compound & method & unit cell \\
\hline
Nb0.7V0.3 & experiment & a = 3.24 Å \\
Ba0.8Sr0.2TiO3 (P4mm, powder, tetragonal, nanocrystalline, calcined at 800 C, 298 K) & experiment & a = 3.993 Å, c = 4.013 Å \\
Ni3Ta (polycrystal, orthorhombic, phase within multiphase Ni-Al-Ta alloy, dissolves about 2-3 at.% Al) & experiment & a = 5.068 Å \\
Ta5Si3 (β, T1 tetragonal) & experiment & a = 9.88 Å, c = 5.06 Å \\
SrF2 (powder, cubic, phase in 20% SrO/LaF3 catalyst) & experiment & a = 5.8 Å \\
CdFeP2S6 (monoclinic) & experiment & a = 6.08 Å, b = 10.478 Å, c = 6.801 Å \\
BaVS3 (orthorhombic, low-temperature phase, at or below 100 K) & experiment & a = 6.76 Å, b = 11.49 Å, c = 5.6 Å \\
VCl3 (R-3) & experiment & a = 6.045 Å, c = 17.45 Å \\
Hg2(H2PO4)2 (P21/n setting) & experiment & c = 4.728 Å \\
Mg6Al2(OH)16CO3(H2O)4 & experiment & a = 6.14 Å, c = 46.24 Å \\
CsTlO2 (R-3m, α-NaFeO2 type) & experiment & a = 3.39 Å, c = 20.8 Å \\
Na5Fe3F14 (α, monoclinic, 298 K) & experiment & a = 12.81 Å \\
CsPbBi3Te6 (orthorhombic) & experiment & a = 6.333 Å, b = 28.667 Å, c = 4.364 Å \\
LiCoF4 (monoclinic, 298 K) & experiment & a = 5.447 Å, b = 4.665 Å, c = 5.554 Å \\
Ni3P (tI32) & experiment & a = 8.954 Å, c = 4.386 Å \\
ZnIn2S4 (polytype VIb) & experiment & c = 74.04 Å \\
Mg2GeO4 (olivine) & experiment & a = 10.3 Å, b = 6.02 Å, c = 4.92 Å \\
AgTlSe2 (film, hP24) & experiment & a = 9.7 Å, c = 8.25 Å \\
Fe17Dy2C (R-3m, powder, 300 K) & experiment & a = 8.595 Å, c = 12.45 Å \\
CsMn0.28Mg0.72Br3 (hexagonal) & experiment & a = 7.53 Å, c = 6.452 Å \\
TbCu4Al (P6/mmm, CaCu5 type) & experiment & a = 5.073 Å, c = 4.149 Å \\
Y19O16F25 (fluorite-derived ordered superstructure, long-period superstructure repeat, ideal composition of assigned stacking) & experiment & c = 104.9 Å \\
K3NpO2F5 (I41/a, tetragonal) & experiment & a = 9.12 Å, c = 18.12 Å \\
Pd2Zn (C37 type) & experiment & a = 5.35 Å, b = 7.65 Å, c = 4.14 Å \\
PbGa6Te10 (cubic) & experiment & a = 10.23 Å \\
Ca3Ga2N4 (α, monoclinic) & experiment & a = 10.69 Å, b = 8.366 Å, c = 5.57 Å \\
Ti6Ni16Si7 (Fm-3m, Th6Mn23 type (G phase)) & experiment & a = 11.198 Å \\
Eu2Si2O7 (powder, type E (orthorhombic)) & experiment & a = 13.914 Å, b = 5.055 Å, c = 8.349 Å \\
Nd1.8Sr1.2Cu2O6 & experiment & a = 3.837 Å, c = 19.952 Å \\
Mg3Al2Si3O12 (Ia-3d, garnet, 298 K) & experiment & a = 11.459 Å \\
CaMnSiO4 (glaucochroite (olivine), Pbnm setting, natural mineral) & experiment & a = 4.92 Å, b = 11.19 Å, c = 6.51 Å \\
BiI3 (R-3, BiI3 type) & experiment & a = 7.525 Å, c = 20.703 Å \\